Values from experiment

When Eu0.65Y2.35Ga1.2Fe3.8O12 (film, garnet, uniaxial anisotropy of bubble film) is measured, the magnetic anisotropy constant is 0.0008 MJ/m³. When Fe0.1Co0.1Ni0.8 (K1, 653 K) is measured, the magnetic anisotropy constant is -0.0002 MJ/m³. When Fe3S4 (NiAs-type) is measured, the magnetic anisotropy constant is 1.2 MJ/m³. When Ni50.4Mn27.9Ga21.7 (10M martensite) is measured, the magnetic anisotropy constant is 0.163 MJ/m³.